Measured properties

HgBa2Ca2Cu3O8 (zero pressure) | measured | superconducting temperature 135 K
TiO0.95 (Fm-3m, NaCl type) | measured | superconducting temperature 0.65 K
Co0.2Ni0.1Cu0.1Rh0.3Ir0.3Zr2 (polycrystal, CuAl2 type) | measured | superconducting temperature 8 K
ZrB (face-centred cubic) | measured | superconducting temperature 3.3 K
U (γ) | measured | superconducting temperature 2.1 K
IrNb3 (Pm-3n, A15) | measured | superconducting temperature 1.9 K
LaIrSi (P213, LaIrSi (ZrOS) type) | measured | superconducting temperature 2.3 K
Pb3Zr5 (hexagonal) | measured | superconducting temperature 4.6 K
Mo0.15V0.85 | measured | superconducting temperature 2.28 K
PbMo6S8 (Chevrel) | measured | superconducting temperature 14 K
Tl2Ba0.6Sr1.4CaCu2O8 (zero resistance) | measured | superconducting temperature 42 K
Ta15.5Nb15.5Ti23U23Hf23 | measured | superconducting temperature 3.2 K
TlCaBa2Cu2O7 (approximate maximum value) | measured | superconducting temperature 103 K
Tl3Y (Pm-3m, L1_2) | measured | superconducting temperature 1.52 K
LaSn3 (zero pressure, approximate) | measured | superconducting temperature 6.4 K
K3Ba3C60 | measured | superconducting temperature 5.6 K
Nb3Sn (Pm-3n, A15, bronze-process wire) | measured | superconducting temperature 17.5 K
Ag5Pb2O6 (diamagnetic onset, superconductivity probable, cluster of crystals) | measured | superconducting temperature 0.048 K
LuRh1.2Sn4 (film, sputtered, annealed at 600 °C, RRR 43) | measured | superconducting temperature 3.75 K
Gd0.2PbMo6S8 (Chevrel type) | measured | superconducting temperature 14.3 K
Cd (polycrystal, transition midpoint, EPT-76 scale) | measured | superconducting temperature 0.52001 K
Pb | measured | superconducting temperature 7.197 K
YIn3 (Pm-3m, L1_2) | measured | superconducting temperature 0.78 K
PtZr (P63/mmc, A3) | measured | superconducting temperature 3 K
YBa2Cu3O7 | measured | superconducting temperature 87 K
CaIr2 (Fd-3m, C15) | measured | superconducting temperature 6.2 K
AuAl2 (approximate value) | measured | superconducting temperature 0.15 K
Cu3Mo6S8 (rhombohedral Chevrel phase) | measured | superconducting temperature 5.5 K
RuSr2GdCu2O8 (polycrystal) | measured | superconducting temperature 46 K
C4KTl1.5 (stage 1) | measured | superconducting temperature 2.56 K
Ca0.83La0.17Fe2As1.88P0.12 (zero resistance, bulk superconductivity; onset at 48 K) | measured | superconducting temperature 45 K
Gd1.2Mo6Se8 (ceramic, Chevrel phase) | measured | superconducting temperature 5.5 K